formula, source, cohesive energy [kJ/mol]
"Gd (heat of sublimation at 25 C, 298 K)", experimental, 398